Experimental results

Q: What density has been measured for NdBe13?
A: 3.126 g/cm³.

Task: give the experimental result for SrSi.
Answer: density 3.49 g/cm³

Q: What density has been measured for Si (polycrystal, polysilicon)?
A: 2.3 g/cm³.

Q: What density has been measured for CrN (Fm-3m, rock-salt (B1), theoretical density from lattice constant)?
A: 6.14 g/cm³.

Task: give the experimental result for NaSm3SiS7 (hexagonal, calculated from cell).
Answer: density 4.935 g/cm³

Q: What density has been measured for Se (amorphous, red amorphous, listed as specific gravity, 298 K)?
A: 4.26 g/cm³.

Task: give the experimental result for Sr3NbGa3Si2O14 (P321, langasite type, 298 K).
Answer: density 4.65 g/cm³

Task: give the experimental result for Cu2S (Aem2, α).
Answer: density 5.6 g/cm³

Task: give the experimental result for NaIO4 (I41/a, scheelite type, X-ray density).
Answer: density 4.174 g/cm³

Q: What density has been measured for MgFe2O4 (Fd-3m, spinel, X-ray density from JCPDS card)?
A: 4.523 g/cm³.

Q: What density has been measured for Mn2O3 (α, bixbyite, 298 K)?
A: 4.89 g/cm³.

Task: give the experimental result for Au7In3 (P-3, Au7In3 type).
Answer: density 15.79 g/cm³

Q: What density has been measured for Na2ZrSi4O11 (vlasovite)?
A: 2.97 g/cm³.

Q: What density has been measured for K2Mg(CO3)2(H2O)4 (P21/c, baylissite, measured specific gravity)?
A: 2.01 g/cm³.

Task: give the experimental result for H2O (amorphous, low density amorphous ice, at atmospheric pressure, formed by heating high density form to 117 K).
Answer: density 0.94 g/cm³

Q: What density has been measured for Fe (initial density of shock-wave samples)?
A: 7.85 g/cm³.

Task: give the experimental result for Zn0.5Ni0.5Fe2O4 (Fd-3m, ceramic, spinel, X-ray density, 298 K).
Answer: density 5.35 g/cm³

Task: give the experimental result for K3Cu8S6 (monoclinic).
Answer: density 4.24 g/cm³

Task: give the experimental result for CsBr2I (Pnma).
Answer: density 4.25 g/cm³

Q: What density has been measured for CaMgSi2O6 (C2/c, diopside, typical natural gem crystal)?
A: 3.3 g/cm³.

Q: What density has been measured for MoN (hexagonal, 298 K)?
A: 9.2 g/cm³.

Task: give the experimental result for NpI3 (298 K).
Answer: density 6.82 g/cm³

Task: give the experimental result for Cu3(CO3)2(OH)2 (P21/c, azurite, given as specific gravity).
Answer: density 3.78 g/cm³

Q: What density has been measured for SiO2 (amorphous, quartz glass fibre, 99.9% pure)?
A: 2.2 g/cm³.

Q: What density has been measured for MgNH4Cl3(H2O)6 (Pnna)?
A: 1.456 g/cm³.

Q: What density has been measured for Fe4P2S2O17(H2O)12 (destinezite, triclinic, from X-ray cell)?
A: 2.35 g/cm³.

Task: give the experimental result for Cu2FeSn3S8 (I41/a, rhodostannite, calculated from cell).
Answer: density 4.79 g/cm³

Q: What density has been measured for Ag3Pb6Sb11S24 (P21/c, ramdohrite, directly measured, natural mineral)?
A: 5.43 g/cm³.

Q: What density has been measured for UO3 (α, hexagonal)?
A: 8.34 g/cm³.

Task: give the experimental result for Mg (298 K).
Answer: density 1.744 g/cm³

Q: What density has been measured for CsLaGeS4 (orthorhombic, X-ray density, 100 K)?
A: 3.938 g/cm³.

Q: What density has been measured for Mg3V2O8 (Aea2, orthorhombic, from X-ray cell)?
A: 3.473 g/cm³.